[measured] Fe2O3 (γ, defect inverse spinel): saturation moment per atom = 0.5 μB
[measured] Sr2CrReO6 (film, double perovskite): saturation moment per atom = 0.089 μB
[measured] Sr1.95Eu0.05FeMoO6 (I4/m, tetragonal double perovskite, 16.39% Fe/Mo antisite defects, 100 K): saturation moment per atom = 0.275 μB
[measured] Co2MnSi (L21, spontaneous magnetisation at 4.2 or 5 K): saturation moment per atom = 1.27 μB
[measured] Co2MnSi (Fm-3m, L2_1): saturation moment per atom = 1.24 μB
[measured] Gd3Mn2GaGe2O12 (Ia-3d, ceramic, garnet, extrapolated to zero field and 0 K, 0 K): saturation moment per atom = 0.48 μB
[measured] Fe80Si5B15 (amorphous, per Fe atom, extrapolated to 0 K from 77 and 293 K, 0 K): saturation moment per atom = 1.6 μB
[measured] LaMn2Si2 (I4/mmm, powder, ThCr2Si2 type, at 20 kOe, 4.2 K): saturation moment per atom = 0.616 μB
[measured] CoFeAlO4 (spinel, 0 K): saturation moment per atom = 0.133 μB
[measured] YCo3AlB (at 9 T, 4.2 K): saturation moment per atom = 0.183 μB
[measured] CuNi0.5Mn1.5O4 (spinel): saturation moment per atom = 0.45 μB
[measured] CoCr0.175Ga0.825 (quenched, 0 K): saturation moment per atom = 0.225 μB
[measured] Nd0.5Ca0.4Sr0.1MnO3 (low temperature, high-field data extrapolated to zero field): saturation moment per atom = 0.46 μB
[measured] GdNi1.85Fe0.15 (Fd-3m, MgCu2 type, at 6 T, 3 K): saturation moment per atom = 2.17 μB
[measured] NaNiF3 (weak ferromagnetic moment of canted antiferromagnet, 77 K): saturation moment per atom = 0.0118 μB
[measured] MnCr2O4 (spinel, 4 K): saturation moment per atom = 0.171 μB
[measured] Mn4N (powder, perovskite type): saturation moment per atom = 0.24 μB
[measured] Nd2YScFe4O12 (garnet, at 77 K, rises about 2% per tesla, 77 K): saturation moment per atom = 0.272 μB
[measured] Er1.6Pr0.4Co13Mn4 (P63/mmc, Th2Ni17 type, 4.2 K): saturation moment per atom = 0.468 μB
[measured] Co2TiGa (Fm-3m, L2_1): saturation moment per atom = 0.205 μB
[measured] Ni (Fm-3m, fcc, 0 K): saturation moment per atom = 0.606 μB
[measured] Fe2CrO4 (spinel): saturation moment per atom = 0.343 μB
[measured] Gd (0 K): saturation moment per atom = 7.55 μB
[measured] CoFe2O4 (Fd-3m, spinel, 0 K): saturation moment per atom = 0.529 μB